| compound | band gap [eV], measured |
|---|---|
| NaI (Tl-activated scintillator, 300 K) | 5.9 |
| Ga2O3 | 4.7 |
| WSe2 (n-type) | 1.2 |
| InSe (rhombohedral, indirect) | 1.32 |
| GaSb (zero-temperature limit, 0 K) | 0.81 |
| ZnSe (direct, n-type, photocurrent peak in ZnSe/ZnTe heterojunction, photocurrent spectrum, 298 K) | 2.6 |
| GaP (indirect, 300 K) | 2.27 |
| WS2 (indirect, bulk) | 1.32 |
| UFe4P12 (Im-3, filled skutterudite, transport gap from exp(Eg/2kT) fit, resistivity vs temperature) | 0.05 |
| Cd0.9Zn0.1Te (grown from less pure 6N precursors, gap possibly narrowed by impurities, 300 K) | 1.52 |
| ErMnO3 (hexagonal, approximate value, p-type) | 1.6 |
| In0.02Ga0.98N (film, n-type, Si-doped, photoluminescence peak, 298 K) | 3.3 |
| GaN (direct, approximate value) | 3.3 |
| Sb2Se3 | 1.15 |
| InAs (F-43m, zincblende, low (cryogenic) temperature) | 0.42 |
| Sn (α, 300 K) | 0.0 |